Experimental results

## PbS (lightly doped, 300 K)
Lab-measured results
band gap: 0.4 eV

## Zn3P2
Lab-measured results
band gap: 1.35 eV

## SiO2 (amorphous, film, approximate value, on Si-SiO2 structures, photoconductivity and internal photoemission)
Lab-measured results
band gap: 9.0 eV

## Bi2Te3 (rhombohedral, approximate)
Lab-measured results
band gap: 0.15 eV